{"formula": "CdS (3d5/2, for Cd)", "source": "measured", "core-level binding energy [eV]": 405.3}
{"formula": "PbZrO3 (film, Pb 4f5/2 (higher-energy peak of doublet), film not fully crystallised, for Pb)", "source": "measured", "core-level binding energy [eV]": 143.5}
{"formula": "Sc (2p1/2, relative to Fermi level, for Sc)", "source": "measured", "core-level binding energy [eV]": 403.6}
{"formula": "Sn (3p3/2, for Sn)", "source": "measured", "core-level binding energy [eV]": 715}